N2 (P63/mmc, β, 43 K) by measurement -> unit cell a = 4.046 Å, c = 6.629 Å
Pb2O3 (monoclinic) by measurement -> unit cell a = 7.044 Å, b = 5.631 Å, c = 3.938 Å
Cu2HgSnTe4 (I-42m, stannite, 300 K) by measurement -> unit cell a = 6.191 Å, c = 12.263 Å
Rb2ZrO3 (powder, Pmcn setting) by measurement -> unit cell a = 10.7 Å, b = 7.4 Å, c = 5.87 Å
ErIr3B2 (ErIr3B2 type) by measurement -> unit cell a = 5.409 Å, b = 9.379 Å, c = 3.101 Å
H2O (hexagonal ice, at unspecified low temperature) by measurement -> unit cell a = 4.53 Å
MnBO3H (sussexite) by measurement -> unit cell a = 10.7 Å, b = 12.77 Å, c = 3.25 Å
Pd3As2 (orthorhombic) by measurement -> unit cell a = 6.58 Å, b = 3.25 Å, c = 17.28 Å
LaCo5H4.2 (γ) by measurement -> unit cell a = 9.495 Å, b = 5.381 Å, c = 3.966 Å
LuFe4B (P6/mmm, CeCo4B type, 298 K) by measurement -> unit cell a = 5.035 Å
NiHg(SCN)4(H2O)2 (monoclinic) by measurement -> unit cell a = 13.23 Å, b = 5.27 Å, c = 18.35 Å
NbAs (tetragonal) by measurement -> unit cell a = 3.452 Å, c = 11.68 Å